Experimental results

| formula | formation enthalpy [kcal/mol], measured |
|---|---|
| VOCl2 (298 K) | -165 |
| Zn(OH)2 (rhombic, 298 K) | -153.66 |
| FeS2 (298 K) | -42.53 |
| Cd(OH)2 (298 K) | -131.9 |
| NH4H2PO4 (298 K) | -345.94 |
| Pr2O3 (298 K) | -412 |
| CoO (crystalline, 298 K) | -57.5 |
| TeCl4 (298 K) | -78 |